Laboratory data

## Th (Fm-3m, fcc, 293 K)
Measured results
linear thermal expansion coefficient: 12 10⁻⁶/K

## YB4 (P4/mbm, UB4 type, mean from 298 K to 773-973 K, along c)
Measured results
linear thermal expansion coefficient: 6.4 10⁻⁶/K

## ZnSe (cubic, temperature range uncertain)
Measured results
linear thermal expansion coefficient: 7 10⁻⁶/K

## Si3N4 (ceramic, α, sintered)
Measured results
linear thermal expansion coefficient: 3 10⁻⁶/K

## Si (800 K)
Measured results
linear thermal expansion coefficient: 4.2 10⁻⁶/K

## Sb
Measured results
linear thermal expansion coefficient: 11 10⁻⁶/K

## BeO (ceramic, 99.9% BeO)
Measured results
linear thermal expansion coefficient: 7 10⁻⁶/K

## Pu (α, 353 to 393 K)
Measured results
linear thermal expansion coefficient: 67 10⁻⁶/K

## BeAl2O4 (chrysoberyl, along b, 273 to 373 K)
Measured results
linear thermal expansion coefficient: 6 10⁻⁶/K

## TaC (Fm-3m, B1 (NaCl), MC_x)
Measured results
linear thermal expansion coefficient: 6.3 10⁻⁶/K

## Cu (573 K)
Measured results
linear thermal expansion coefficient: 18 10⁻⁶/K

## Na2SiO3 (amorphous, glass)
Measured results
linear thermal expansion coefficient: 22 10⁻⁶/K